[lab-measured] InAs ((100) face, derived from measured 0.150 eV band overlap, with GaSb, GaSb's edge is higher): size of the valence band offset = 0.51 eV
[lab-measured] Si (hydrogenated amorphous Si (a-Si:H) on crystalline Si, with Si): size of the valence band offset = 0.46 eV
[lab-measured] Si ((111) face, effective offset, interfacial S-Si dipole layer, with CuInS2): size of the valence band offset = 0.08 eV
[lab-measured] Al2O3 (amorphous, film, ALD film on H-terminated polycrystalline diamond, with C, C's edge is higher): size of the valence band offset = 3.28 eV